Experimental results

| composition | heat capacity [J/(mol K)], experimental |
|---|---|
| Na2WO4 (299.87 K) | 140.1 |
| MgSiO3 (sample contained 5.6% Mg2SiO4; corrected for free silica, 295.3 K) | 81.4 |